In the laboratory, Be2C (Fm-3m, CaF2 type) shows a density of 2.437 g/cm³. In the laboratory, SiO2 (tridymite, 298 K) shows a density of 2.27 g/cm³. According to lab measurements, KAl2(AlSi3O10)(OH)2 (C2/c, muscovite) has a density of 2.83 g/cm³. According to lab measurements, Ca0.97Na0.03FFeAs (P4/nmm, ZrCuSiAs type) has a density of 4.87 g/cm³. In the laboratory, Ti0.486Ta0.514 (80 wt% Ta alloy, 298 K) shows a density of 10.8 g/cm³. According to lab measurements, Na0.667Ni0.33Mn0.67O2 (P2, theoretical (crystallographic) density) has a density of 4.26 g/cm³. In the laboratory, AlF3 shows a density of 3.18 g/cm³. According to lab measurements, S (α-S, 293 K) has a density of 2.037 g/cm³. In the laboratory, PdPS (Pbcn, from lattice constants) shows a density of 5.23 g/cm³. According to lab measurements, FeAsO4(H2O)2 (scorodite, specific gravity, natural mineral, 298 K) has a density of 3.28 g/cm³. In the laboratory, Cu5FeS4 (metastable bornite, cubic, 298 K) shows a density of 5.091 g/cm³. In the laboratory, Na6Sn3P4S16 (trigonal, calculated from X-ray cell) shows a density of 2.824 g/cm³. In the laboratory, Ca5(PO4)3Cl (chlorapatite, 298 K) shows a density of 3.178 g/cm³. According to lab measurements, Bi2PdO4 (P4/ncc, tetragonal, Bi2CuO4 type, X-ray density) has a density of 8.9 g/cm³. According to lab measurements, K3CrO8 (I-42m, tetragonal) has a density of 2.89 g/cm³. According to lab measurements, CaO2(H2O)8 (298 K) has a density of 1.7 g/cm³. According to lab measurements, LaNbO4 (powder, monoclinic, X-ray density) has a density of 5.906 g/cm³. In the laboratory, Ag1.65Mg0.68Al10.33O17 (β''-Al2O3) shows a density of 4.049 g/cm³. In the laboratory, KNO2 (printed as specific gravity) shows a density of 1.915 g/cm³. According to lab measurements, C (amorphous, film, ta-C, tetrahedral amorphous carbon, 88% sp3, hydrogen-free) has a density of 3.26 g/cm³. In the laboratory, Cu2O (cuprite) shows a density of 6.1 g/cm³. In the laboratory, (Mn0.06Fe0.74Mg0.13Ca0.07)3Al2Si3O12 (Ia-3d, garnet) shows a density of 4.16 g/cm³. According to lab measurements, Mo (77 K) has a density of 10.248 g/cm³. In the laboratory, Ca9Cd4Bi9 (Pbam, Ca9Mn4Bi9 type) shows a density of 6.53 g/cm³.